CuCrSnSe4's forbidden gap is 0.5 eV.

SnO exhibits a forbidden gap of 0.7 eV.

With a forbidden gap of approximately 2.06 eV, Na8Sn2(Ge2S6)2 is a semiconductor.

For Cs2SnP2Se6, the forbidden gap is 2.06 eV.